composition	shear modulus (experimental) [GPa]
CaMg(CO3)2 (R-3, dolomite, isotropic average, 298 K)	45.7
Au (fcc)	27
Bi (single-crystal shear on (111) glide plane along glide direction, rhombohedral indices, along [10-1])	9.51
W (approximate value)	150
Pt	65.02
NaCl	14.8
InP (F-43m)	33
TeO2 (amorphous, 298 K)	20.6
SiO2 (P42/mnm, stishovite)	220.3
Ru	172.6
Mg2SiO4 (polycrystal, wadsleyite (β), anhydrous, 300 K)	111.3
Tb (0 K)	29.6
Ti (P63/mmc, polycrystal, hcp)	43.4
NaCl (isotropic-solid value)	14.8
Fe0.9902Mo0.0098 (minor C, Si, Mn, 0.27% Ni impurities, 298 K)	82.38
Pr (α, dhcp)	14.8
Be4B (ceramic, contains BeO and BeB2 impurities, some porosity)	135
H2O (ice)	3.5
Ge28Sb12Se60 (amorphous)	8.9
Fe2O3 (hematite, isotropic aggregate value, 298 K)	91
Mg2SiO4 (Pnma, α, olivine)	81.1
Sr (Fm-3m, fcc)	6.1
Cu0.838Al0.121Zn0.041 (solid solution)	46
Au (gold, Hill average from single-crystal moduli, 298 K)	27.6
TiO2 (ceramic, tetragonal, polycrystal average computed from measured single-crystal data, 293 K)	113
K0.75Rb0.25Cl (Fm-3m, rock salt, Hill average from single-crystal constants, 300 K)	8.75
Mg (polycrystal, hcp)	18
Ca3Al2(SiO4)3 (Ia-3d, grossular garnet, 600 K)	103.1
Co (0 K)	77.5
Ni (polycrystal)	77.01
Sn (β, torsion modulus, rod axis along given direction, along 45.7 deg from c in the type II prism plane)	17.85
Fe0.95O (wüstite, isotropic average from single-crystal constants)	46.8